Reported measurements

Li3Sb | experimental | melting point 1145 °C
B5H11 | experimental | melting point -129 °C
I (orthorhombic) | experimental | melting point 113.6 °C
HfCl4 (under 25 standard pressures, sublimes at 1 atm) | experimental | melting point 432 °C
Y2O3 (Ia-3, cubic) | experimental | melting point 2380 °C
B (rhombohedral) | experimental | melting point 2076 °C
VN (cubic) | experimental | melting point 2320 °C
Sb (R-3m, rhombohedral) | experimental | melting point 630.5 °C
Tm | experimental | melting point 1540 °C
Sc2O3 (approximate) | experimental | melting point 2450 °C
GeCl4 | experimental | melting point -51.8 °C
NaMgF3 | experimental | melting point 1030 °C